Laboratory data

compound	formation enthalpy (experimental) [kJ/mol]
NaCN (cubic)	-87
Ho2O3 (C-type)	-1880
TiBr3 (trigonal, 298 K)	-552
Yb2(SeO3)3(H2O)8 (amorphous, octahydrate, water content assumed, 298 K)	-5110